{"formula": "Nd (hexagonal, to closest atom out of basal plane, for Nd-Nd)", "source": "measured", "bond length [Å]": 3.63}
{"formula": "VCu3S4 (P-43m, sulvanite, for V-S)", "source": "measured", "bond length [Å]": 2.19}
{"formula": "KPtCl3(NH3)(H2O) (Cmc21, Cl(2) site, for Pt-Cl)", "source": "measured", "bond length [Å]": 2.288}
{"formula": "Cr5O12 (Cr(VI), tetrahedral, for Cr-O)", "source": "measured", "bond length [Å]": 1.65}